For CsCdYSe₃, E_g = 2.54 eV.

Cesium (Cs) is metallic, so its gap is 0 eV.